Measured properties

Fe8(OH)16CO3 (green rust GR1, Fe(III) doublet D3, vs alpha-Fe at ambient, for Fe, 78 K) | experimental | isomer shift 0.47 mm/s
Fe4(Fe(CN)6)3 (insoluble Prussian blue, low-spin Fe(II) site, relative to sodium nitroprusside, for Fe, 1.6 K) | experimental | isomer shift 0.31 mm/s
SnBr2 (relative to SnO2, for Sn) | experimental | isomer shift 3.93 mm/s
V (dilute 119Sn impurity in host metal, relative to alpha-Sn, for Sn, 298 K) | experimental | isomer shift -0.27 mm/s
I2 (relative to ZnTe, 129I centre shift, for I) | experimental | isomer shift 0.83 mm/s
Pr13.5Fe44.5B42 (relative to α-Fe, for Fe, 4.2 K) | experimental | isomer shift 0.136 mm/s
Sn(SbF6)2 (relative to BaSnO3, for Sn) | experimental | isomer shift 4.4 mm/s
FeOOH (lepidocrocite, relative to Fe foil, for Fe, 4.2 K) | experimental | isomer shift 0.47 mm/s
Fe3O4 (Fd-3m, magnetite, octahedral site, relative to alpha-Fe at 300 K, for Fe, 300 K) | experimental | isomer shift 0.67 mm/s
KFeF3 (relative to Fe metal, for Fe, 298 K) | experimental | isomer shift 1.33 mm/s
SnMn2O4 (Fd-3m, inverse spinel, against SnO2, approximate, for Sn) | experimental | isomer shift 0.1 mm/s
Fe7S8 (monoclinic pyrrhotite, six-peak spectrum 2, relative to metallic iron, for Fe, 77 K) | experimental | isomer shift 0.79 mm/s
YBa2Cu2.955Fe0.045O7 (orthorhombic, site C, relative to Fe metal at 300 K, oxygen content nominally 7, for Fe) | experimental | isomer shift -0.01 mm/s
Sn (β (white, tetragonal), relative to alpha-Sn, for Sn, 298 K) | experimental | isomer shift 0.55 mm/s
TeO3 (β, against 125I/Cu, for Te) | experimental | isomer shift -1.19 mm/s
RbSbClF3 (relative to InSb, for Sb) | experimental | isomer shift -4.57 mm/s
FeS2 (Pa-3, pyrite, relative to alpha-Fe, for Fe, 298 K) | experimental | isomer shift 0.32 mm/s
FeCO3 (relative to alpha-Fe, for Fe, 298 K) | experimental | isomer shift 1.24 mm/s
Au (relative to alpha-Fe; dilute 57Fe source atoms in this host, sign converted to absorber convention, for Fe, 298 K) | experimental | isomer shift 0.632 mm/s
FeOOH (β, against Fe metal, for Fe, 300 K) | experimental | isomer shift 0.39 mm/s
Fe7S8 (monoclinic pyrrhotite, six-peak spectrum 3, relative to metallic iron, for Fe, 77 K) | experimental | isomer shift 0.79 mm/s
(NH4)2SnBr6 (relative to BaSnO3 source, for Sn, 80 K) | experimental | isomer shift 0.8 mm/s
Fe0.25TiS2 (against Fe metal, for Fe, 78 K) | experimental | isomer shift 0.86 mm/s
Fe75P6B19 (amorphous, average, relative to pure iron, for Fe, 298 K) | experimental | isomer shift 0.16 mm/s
K2PtCl6 (relative to platinum metal, for Pt, 4.2 K) | experimental | isomer shift -0.22 mm/s
Fe2O3 (maghemite (γ), relative to alpha-Fe; sextet with 50.5 T field, for Fe, 300 K) | experimental | isomer shift 0.41 mm/s
AuSn (119Sn, relative to beta-Sn absorber, for Sn) | experimental | isomer shift -0.25 mm/s
MnFeF5(H2O)2 (Fe3+ site, relative to metallic iron at RT, for Fe, 293 K) | experimental | isomer shift 0.46 mm/s
FeBr3 (against metallic iron, for Fe, 78 K) | experimental | isomer shift 0.55 mm/s